Task: give the experimental result for HgSb4S8 (livingstonite).
Answer: monoclinic angle β 103.39 °

Q: What monoclinic angle β has been measured for Ag7PbP3S12 (monoclinic, 298 K)?
A: 118.68 °.

Task: give the experimental result for Hg3S2HfCl6 (monoclinic).
Answer: monoclinic angle β 91.78 °

Q: What monoclinic angle β has been measured for Ca5(SiO4)2CO3 (spurrite)?
A: 101.3 °.

Q: What monoclinic angle β has been measured for O2Mn2F9 (123 K)?
A: 102.3 °.

Q: What monoclinic angle β has been measured for Ho2Rh3Ge5 (Lu2Co3Si5 type)?
A: 91.73 °.

Task: give the experimental result for Cu5Sn2S7 (monoclinic).
Answer: monoclinic angle β 98.163 °

Q: What monoclinic angle β has been measured for SiO2 (tridymite)?
A: 117.75 °.

Task: give the experimental result for Ag2S (α, monoclinic).
Answer: monoclinic angle β 99.69 °

Task: give the experimental result for Na3FeCO3PO4 (sidorenkite type).
Answer: monoclinic angle β 89.6 °

Q: What monoclinic angle β has been measured for LiMnSO4F (triplite)?
A: 120.59 °.

Task: give the experimental result for SiP2O7 (AIV (monoclinic, P21/n)).
Answer: monoclinic angle β 91.3 °

Q: What monoclinic angle β has been measured for (NH4)2.46Cs0.54Ga2(PO4)3 (monoclinic)?
A: 111.41 °.

Task: give the experimental result for Rb0.25MnO2 (2x4 tunnel structure, C2/m setting).
Answer: monoclinic angle β 91.29 °

Task: give the experimental result for Ca(NH2BH3)2(NH3) (monoclinic).
Answer: monoclinic angle β 120.8 °

Q: What monoclinic angle β has been measured for Ca2Fe5Si8O22(OH)2 (ferro-actinolite, 298 K)?
A: 105 °.

Q: What monoclinic angle β has been measured for DyTaO4 (M (monoclinic))?
A: 95.6 °.

Q: What monoclinic angle β has been measured for Nd0.32Lu0.68NiO3 (powder, monoclinic perovskite, 295 K)?
A: 90.232 °.

Q: What monoclinic angle β has been measured for PbTeO4 (murphyite, monoclinic)?
A: 107.93 °.

Q: What monoclinic angle β has been measured for K3HNbOF7?
A: 86.6 °.

Q: What monoclinic angle β has been measured for Ca2.7Sr0.3Co4O9 (powder, misfit-layered cobaltite, oxygen content 9+delta)?
A: 98.137 °.

Q: What monoclinic angle β has been measured for Ni2P2O7 (β, 853 K)?
A: 104.14 °.

Task: give the experimental result for TbP5O14 (type II).
Answer: monoclinic angle β 91.31 °

Q: What monoclinic angle β has been measured for Pt(NH3)2Cl4 (cis)?
A: 105.05 °.